{"formula": "Tl2Ba2Ca2Cu3O10 (film, 2223, on MgO(100))", "source": "experimental", "unit cell": "c = 35.647 Å"}
{"formula": "BaSe(S2O3)2(H2O)2", "source": "experimental", "unit cell": "a = 4.98 Å, b = 10.36 Å, c = 22.2 Å"}
{"formula": "Co3Sn2 (P63/mmc, Ni2In type, high-temperature form)", "source": "experimental", "unit cell": "a = 4.111 Å, c = 5.179 Å"}
{"formula": "ScCo3B2 (P6/mmm, 298 K)", "source": "experimental", "unit cell": "c = 2.997 Å"}
{"formula": "TlCd(NO2)3 (perovskite, cubic or pseudocubic cell)", "source": "experimental", "unit cell": "a = 5.34 Å"}
{"formula": "NbS3 (type II, monoclinic)", "source": "experimental", "unit cell": "a = 9.9 Å, b = 3.4 Å, c = 18.3 Å"}
{"formula": "NdFeO3 (orthorhombic, Pnma setting)", "source": "experimental", "unit cell": "a = 5.589 Å, b = 7.762 Å, c = 5.449 Å"}
{"formula": "YCa3(AlO)3(BO3)4 (P63/m, gaudefroyite type)", "source": "experimental", "unit cell": "a = 10.388 Å, c = 5.692 Å"}
{"formula": "SmTaO4 (monoclinic)", "source": "experimental", "unit cell": "a = 5.207 Å, b = 5.554 Å, c = 5.395 Å"}
{"formula": "Mg0.9994Fe0.0006Al2O4 (Fd-3m, spinel)", "source": "experimental", "unit cell": "a = 8.087 Å"}
{"formula": "PbS (Fm-3m, rock salt)", "source": "experimental", "unit cell": "a = 5.95 Å"}
{"formula": "Ca (Im-3m, β, bcc, high-temperature phase)", "source": "experimental", "unit cell": "a = 4.48 Å"}